Values from experiment

composition	linear thermal expansion coefficient (experimental) [10⁻⁶/K]
GaN (substrate)	5.6
RbCl (Fm-3m, NaCl structure, 283 K)	35
Al2O3 (along c, 600 K)	7.4
Dy (hcp)	9.9
SiC (298 to 373 K)	2.9
ThO2 (ceramic, hot pressed, 293 to 1273 K)	9.3
Fe2O3 (R-3c, hematite, mean coefficient)	9.4
Gd (polycrystal, 1200 K)	17